Reported measurements

CdS (S-rich crystals, at constant S2 pressure, for S, 973 to 1173 K) | measured | activation energy of diffusion 2.08 eV
Pb (for Pb) | measured | activation energy of diffusion 1.2 eV